Experimental results

As measured, O (α, below -249.283 C) is found to have a monoclinic angle β of 132.53 °.
As measured, FeNbO4 (polycrystal, monoclinic, 298 K) is found to have a monoclinic angle β of 90.181 °.
As measured, (XeF)(Sb2F11) is found to have a monoclinic angle β of 105.8 °.
As measured, CaBe(PO4)F (herderite) is found to have a monoclinic angle β of 90 °.
RbAg3S2 (KCu3S2 type) was studied experimentally, and its monoclinic angle β equals 114.6 °.
CaTh(PO4)2 (brabantite) was studied experimentally, and its monoclinic angle β equals 103.89 °.
As measured, CoCl2(H2O)2 is found to have a monoclinic angle β of 97.55 °.
As measured, Cu2P2O7 (α) is found to have a monoclinic angle β of 109.54 °.
As measured, CaFe4O7 is found to have a monoclinic angle β of 96.5 °.
Cs7Co4F15 was studied experimentally, and its monoclinic angle β equals 92.59 °.
MnF3 (powder, monoclinic, VF3 type, 291 K) was studied experimentally, and its monoclinic angle β equals 92.74 °.
ThTi2O6 (synthetic, solid-state reaction at 1610 C) was studied experimentally, and its monoclinic angle β equals 118.84 °.
As measured, Ca2B2O5(H2O) is found to have a monoclinic angle β of 92.87 °.
Na3Mn3Ti0.25Si8O20(OH)2(H2O)10 (raite) was studied experimentally, and its monoclinic angle β equals 100.5 °.
CoSb2 (arsenopyrite, 298 K) was studied experimentally, and its monoclinic angle β equals 118.2 °.
Ti(ClO4)4 (monoclinic, 173 K) was studied experimentally, and its monoclinic angle β equals 108.13 °.
PbAs2S4 (sartorite, pseudocell) was studied experimentally, and its monoclinic angle β equals 90 °.
Cu2(UO2)2V2O8(OH)2(H2O)6 (sengierite) was studied experimentally, and its monoclinic angle β equals 103.42 °.
Na2Zn(SO4)2(H2O)4 (changoite) was studied experimentally, and its monoclinic angle β equals 100.2 °.
As measured, (UO2)2P6O17 is found to have a monoclinic angle β of 106.12 °.
As measured, Ca2B5SiO9(OH)5 (howlite) is found to have a monoclinic angle β of 104.8 °.
Na2Cu(CO3)2(H2O)3 (chalconatronite) was studied experimentally, and its monoclinic angle β equals 91.3 °.
Co3(AsO4)2(H2O)8 (erythrite) was studied experimentally, and its monoclinic angle β equals 101.9 °.
As measured, H3PO4 is found to have a monoclinic angle β of 95.5 °.